Laboratory data

Experiments find that Tl3AsSe3 (in the basal plane, 300 K) has a linear thermal expansion coefficient of 28 10⁻⁶/K.

Experiments find that Be2C (Fm-3m, CaF2 type) has a linear thermal expansion coefficient of 10 10⁻⁶/K.

Experiments find that Zr (along c, 298 K) has a linear thermal expansion coefficient of 6.5 10⁻⁶/K.

Experiments find that Cd (293 to 373 K) has a linear thermal expansion coefficient of 33 10⁻⁶/K.

Experiment gives Si (diamond, 300 K) a linear thermal expansion coefficient of 2.6 10⁻⁶/K.